Values from experiment

Researchers measured CoFe (polycrystal, γ, for Co, 1285 to 1437 K) and found that its diffusion prefactor D0 is 1.33 cm²/s.
When Ni0.485Al0.515 (δ, for Co, 1323 to 1623 K) is measured, the diffusion prefactor D0 is 0.093 cm²/s.
When Cu0.72Zn0.28 (α, intrinsic diffusion coefficient in alloy, for Cu, 973 to 1183 K) is measured, the diffusion prefactor D0 is 0.81 cm²/s.
When ZnSe (for Zn, 1000 to 1100 K) is measured, the diffusion prefactor D0 is 1000 cm²/s.
When Ge (interstitial diffusion, for He) is measured, the diffusion prefactor D0 is 0.0061 cm²/s.
When Fe0.9136Si0.0864 (polycrystal, for Fe, 1073 to 1373 K) is measured, the diffusion prefactor D0 is 4.93 cm²/s.
When Ge (combined data cover 730-930 C, for Ge) is measured, the diffusion prefactor D0 is 44 cm²/s.
When Zn (P63/mmc, hcp, for Zn) is measured, the diffusion prefactor D0 is 0.2 cm²/s.
Researchers measured SiO2 (amorphous, film, wet oxide, high-dose implanted B, for B, 1323 to 1473 K) and found that its diffusion prefactor D0 is 4846 cm²/s.
When Ni (for H, 576 to 967 K) is measured, the diffusion prefactor D0 is 0.00422 cm²/s.
Researchers measured Au (for Ag, 700 to 1000 K) and found that its diffusion prefactor D0 is 0.072 cm²/s.
When Cr0.218Ni0.782 (for Cr) is measured, the diffusion prefactor D0 is 0.1 cm²/s.
When BeO (for C, 1523 to 2073 K) is measured, the diffusion prefactor D0 is 0.004 cm²/s.
Researchers measured Ni (for D, 683 to 923 K) and found that its diffusion prefactor D0 is 0.00476 cm²/s.
Researchers measured GaAs (for Cu, 373 to 773 K) and found that its diffusion prefactor D0 is 0.03 cm²/s.
Researchers measured Al0.9995Si0.0005 (interdiffusion, for Si, 723 to 873 K) and found that its diffusion prefactor D0 is 0.48 cm²/s.